Reported measurements

Researchers measured Al2O3 (ceramic, >99% Al2O3, unirradiated, 673 K) and found that its thermal conductivity is 15 W/(m K). Researchers measured Bi2Te3 (n-type, doped with 0.1 wt% AgI, total) and found that its thermal conductivity is 1.5 W/(m K).